Experimental results

[lab-measured] InN (P63mc, wurtzite, for In-N): bond length = 2.15 Å
[lab-measured] S (chain polymer, within the chain, for S-S): bond length = 2.07 Å
[lab-measured] Ni3S2 (heazlewoodite, for Ni-S): bond length = 2.25 Å
[lab-measured] Cs2SnI6 (for Sn-I): bond length = 2.85 Å
[lab-measured] V (Im-3m, bcc, for V-V, 298 K): bond length = 2.633 Å
[lab-measured] Ca2P2O7(H2O)2 (terminal O, mean of six, for P-O): bond length = 1.517 Å
[lab-measured] RuSb2 (Pnnm, marcasite/loellingite type, for Sb-Sb, 298 K): bond length = 2.86 Å
[lab-measured] CaCu1.75P2 (I4/mmm, ThCr2Si2 type, for P-P): bond length = 2.25 Å
[lab-measured] KNa3Al4Si4O16 (P63, nepheline, mean of 9 K-O distances, for K-O): bond length = 3.016 Å
[lab-measured] CaSi2O5 (mean over octahedral Si site, for Si-O, 298 K): bond length = 1.798 Å
[lab-measured] VOSO4(H2O)5 (P21/c, monoclinic, short axial V=O bond, for V-O): bond length = 1.591 Å
[lab-measured] Sc (shorter of two sets, 6 neighbours, for Sc-Sc): bond length = 3.26 Å
[lab-measured] NI3(NH3) (N to non-bridging I in NI4 tetrahedra, approximate, for N-I): bond length = 2.15 Å
[lab-measured] HgTe (F-43m, sphalerite (B3), for Hg-Te): bond length = 2.797 Å
[lab-measured] Ba0.98La0.01333TiO3 (Ba-O1 bond, for Ba-O): bond length = 2.825 Å
[lab-measured] Ca (Im-3m, γ, bcc, high-temperature phase, stable above 1010 K, for Ca-Ca): bond length = 3.88 Å
[lab-measured] NiSb (P63/mmc, breithauptite, NiAs type, for Ni-Sb): bond length = 2.61 Å
[lab-measured] U (Im-3m, γ, bcc, for U-U, 1078 K): bond length = 3.05 Å
[lab-measured] Sr (P63/mmc, β, hcp, for Sr-Sr, 521 K): bond length = 4.31 Å
[lab-measured] (NH4)2Cu(SO4)2(H2O)6 (Tutton salt, Cu-O(7), long axial bond, for Cu-O, 123 K): bond length = 2.278 Å
[lab-measured] Ni (P63/mmc, hexagonal closest packed (A3), both near-neighbour distances equal, for Ni-Ni): bond length = 2.49 Å
[lab-measured] Al2SiO5 (P-1, kyanite, mean over six-coordinated Al2 site, for Al-O): bond length = 1.913 Å
[lab-measured] CaCo2P2 (I4/mmm, ThCr2Si2 type, for Co-P): bond length = 2.26 Å
[lab-measured] NaSbF4 (shortest bond at Sb site, for Sb-F): bond length = 1.93 Å